Ce4Si3S12 (E_g = 2.38 eV) is a semiconductor.

LaFeSiH is a metal (E_g = 0 eV).